compound & method & heat of fusion [kJ/mol] \\
\hline
Au & experiment & 12 \\
Nd & experiment & 7.13 \\
Mn (δ) & experiment & 13.39 \\
MgF2 & experiment & 58 \\
FeCl2 & experiment & 43.1 \\
NH4HF2 (orthorhombic) & experiment & 19.1 \\
CrS & experiment & 25.5 \\
WO3 & experiment & 73 \\
Pd & experiment & 16.6 \\
PbO (yellow) & experiment & 25.54 \\
InLi & experiment & 26.8 \\
Ca2B2O5 (P21/c) & experiment & 100.83 \\